Experimental results

- C (graphite, 298 K): heat capacity (measured) 8.29 J/(mol K)
- Zn (rolled, mean 0-100 C, 273 to 373 K): heat capacity (measured) 26.2 J/(mol K)
- Tb (P63/mmc, hcp): heat capacity (measured) 28.6 J/(mol K)
- Mg3Si2O5(OH)4 (chrysotile, antigorite, 298 K): heat capacity (measured) 274.05 J/(mol K)
- Re (P63/mmc, hcp, 298 K): heat capacity (measured) 25.5 J/(mol K)
- ZnS (β (cubic)): heat capacity (measured) 46.12 J/(mol K)
- LaCrO3 (300 K): heat capacity (measured) 110.53 J/(mol K)
- Cr (mean over 0-100 C, 273 to 373 K): heat capacity (measured) 23.4 J/(mol K)